## Y2Si2O7 (P21/c, ceramic, γ)
Experimental results
bulk modulus: 112 GPa

## BaTiO3
Experimental results
bulk modulus: 139 GPa